Experimental results

HfC0.967 (ceramic, hot-pressed, 3% porosity, adjusted to zero porosity, 298 K) | measured | bulk modulus 241 GPa
CaSO4 (anhydrite) | measured | bulk modulus 62.1 GPa
Li (average of several measurements, 150 K) | measured | bulk modulus 12.17 GPa
Fe7C3 (ferromagnetic, from 0-7 GPa compression fit, 300 K) | measured | bulk modulus 186 GPa